Laboratory data

[measured] GdCo2 (Fd-3m, C15 cubic Laves, along [100]): saturation magnetostriction = -1200 10⁻⁶
[measured] Fe3O4 (Fd-3m, spinel, along [111]): saturation magnetostriction = 78 10⁻⁶
[measured] Fe80Cr2P12C6 (amorphous, melt-quenched ribbon, 298 K): saturation magnetostriction = 25 10⁻⁶
[measured] Ni94.4Co0.5Mo5.0 (polycrystal, 290 K): saturation magnetostriction = -3.5 10⁻⁶
[measured] Y3Fe4.8Ga0.2O12 (garnet, along [100], 300 K): saturation magnetostriction = -1.15 10⁻⁶
[measured] Dy (polycrystal, value is 3/2 lambda_s, parallel minus perpendicular, 78 K): saturation magnetostriction = 1400 10⁻⁶
[measured] Ho3Fe5O12 (Ia-3d, garnet, along [100], 196 K): saturation magnetostriction = -10.6 10⁻⁶
[measured] Ni0.99Co0.01Fe2O4: saturation magnetostriction = -26 10⁻⁶